Experimental results

[experimental] Sr2Bi4Ti5O18 (ceramic, solid-state reaction): ferroelectric Curie temperature = 285 °C